Reported measurements

## SnS (film, cubic, direct, chemical bath deposited)
Measured results
optical gap: 1.72 eV